{"formula": "W (at 2000 nm, polished, near-normal incidence (10 deg), in vacuum, 1632 K)", "source": "experimental", "reflectance [%]": 81.8}
{"formula": "Al (film, at 650 nm, freshly evaporated)", "source": "experimental", "reflectance [%]": 90.5}
{"formula": "Pd4Sb3 (at 470 nm, ungavaite, R2, in air)", "source": "experimental", "reflectance [%]": 50.5}
{"formula": "Cu (film, at 600 nm, electrolytically deposited, normal incidence)", "source": "experimental", "reflectance [%]": 83.5}
{"formula": "Pb2Bi2S5 (Pnma, at 580 nm, cosalite, R1, lower polarised reflectance)", "source": "experimental", "reflectance [%]": 40.5}
{"formula": "FeCO3 (at 14000 nm, siderite)", "source": "experimental", "reflectance [%]": 9}
{"formula": "Pb5Sb4S11 (at 550 nm, boulangerite, in the basal plane)", "source": "experimental", "reflectance [%]": 41.5}
{"formula": "AgAsS2 (R-3, at 400 nm, trechmannite, R1, higher of two polarised reflectances)", "source": "experimental", "reflectance [%]": 37.6}
{"formula": "Hg3(CO3)(OH)(H2O)2 (Pbca, at 650 nm, peterbaylissite, R2, higher of two polarised values, in air)", "source": "experimental", "reflectance [%]": 11.2}
{"formula": "Pd5Sb2 (at 640 nm, stibiopalladinite, R1 of anisotropic section, minor Cu)", "source": "experimental", "reflectance [%]": 57.4}
{"formula": "Ni (at 750 nm, derived from optical constants, 298 K)", "source": "experimental", "reflectance [%]": 70}
{"formula": "B (R-3m, at 8800 nm, β-rhombohedral)", "source": "experimental", "reflectance [%]": 20}
{"formula": "Tl4Hg3Sb2As8S20 (at 400 nm, vrbaite, R2, higher of two polarised reflectances)", "source": "experimental", "reflectance [%]": 48.6}
{"formula": "Sr (at 1600 nm, smooth surface, 298 K)", "source": "experimental", "reflectance [%]": 78}
{"formula": "Ta (at 10000 nm, polished, near-normal incidence)", "source": "experimental", "reflectance [%]": 94.5}
{"formula": "Rh (film, at 2000 nm, evaporated on glass, 293 K)", "source": "experimental", "reflectance [%]": 91}
{"formula": "Ni11As8 (at 546 nm, maucherite, R1, lower principal reflectance, in air)", "source": "experimental", "reflectance [%]": 48.5}
{"formula": "Rh (film, at 10000 nm, normal incidence, mirror coating)", "source": "experimental", "reflectance [%]": 97.6}
{"formula": "Ag2Se (naumannite, mean, green light, in air, natural mineral)", "source": "experimental", "reflectance [%]": 35}
{"formula": "CaMn2O4 (at 470 nm, marokite, maximum of anisotropic reflectance, polished section)", "source": "experimental", "reflectance [%]": 19.7}
{"formula": "Ge (at 1060 nm, crystalline, typical value, 298 K)", "source": "experimental", "reflectance [%]": 38}
{"formula": "CuGaS2 (at 540 nm, gallite)", "source": "experimental", "reflectance [%]": 21.9}
{"formula": "Cu7Te5 (at 640 nm, rickardite, R1 polarisation)", "source": "experimental", "reflectance [%]": 39.4}
{"formula": "TiO2 (at 589 nm, rutile, minimum over orientations, anisotropic)", "source": "experimental", "reflectance [%]": 20}